[measured] Zn2In2S5 (hexagonal, polytypes VIa and VIb): unit cell = c = 92.55 Å